Laboratory data

## CdTe (V-doped semi-insulating, shift of intrinsic photoconductivity peak, photoconductivity spectra, 80 to 320 K)
Experimental results
temperature slope of the gap: -0.46 meV/K

## PbSe0.78Te0.22 (film, absorption edge shift, above 100 K, undoped layer with high electron concentration, FTIR absorption edge)
Experimental results
temperature slope of the gap: 0.46 meV/K